Reported measurements

In the laboratory, MoTc (Pm-3n, β-W type) shows a unit cell of a = 4.943 Å.

According to lab measurements, BaSe (Fm-3m, rock-salt (B1)) has a unit cell of a = 6.633 Å.

According to lab measurements, La2Cu0.5Mn1.5O6 (powder, orthorhombic perovskite, 298 K) has a unit cell of a = 5.499 Å, b = 7.788 Å, c = 5.534 Å.

According to lab measurements, Pb5(VO4)3Cl (P63/m, vanadinite) has a unit cell of a = 10.317 Å, c = 7.337 Å.